Values from experiment

(NH4)2PtCl4 (at 589 nm, in the basal plane) by measurement -> refractive index 1.706
LiNbO3 (R3c, Nd-doped laser crystal, along c) by measurement -> refractive index 2.2
NaAlSiO4 (at 589 nm, low carnegieite, triclinic, greatest principal value) by measurement -> refractive index 1.514
Al2O3 (R-3c, at 5000 nm, sapphire) by measurement -> refractive index 1.627
TlCr(SO4)2(H2O)12 (at 589 nm, 298 K) by measurement -> refractive index 1.5228
NaF (at 589 nm, 293 K) by measurement -> refractive index 1.3255
Ca4Al2Fe2O10 (at 671 nm, brownmillerite, middle principal value) by measurement -> refractive index 2.01
Al2O3 (at 589 nm, corundum, along c) by measurement -> refractive index 1.762
In2O3 (at 589 nm, cubic) by measurement -> refractive index 2.08
Na2CO3(H2O)10 (Cc, at 589 nm, natron, middle principal value) by measurement -> refractive index 1.425
Si (film, infrared transparent region) by measurement -> refractive index 3.5
Cu3(CO3)2(OH)2 (at 589 nm, azurite, single value) by measurement -> refractive index 1.76
CaMnMg2Al2(PO4)4(OH)2(H2O)8 (P2/c, at 589 nm, whiteite-(CaMnMg), least principal value) by measurement -> refractive index 1.58
SiO2 (amorphous, film, thermally grown at 1000 °C) by measurement -> refractive index 1.46
Sc2O3 (film, at 300 nm) by measurement -> refractive index 1.9
TiSi2 (at 590.4 nm, C54, along b) by measurement -> refractive index 2.471